{"formula": "Be3Al2Si6O18", "source": "experimental", "density [g/cm³]": 2.66}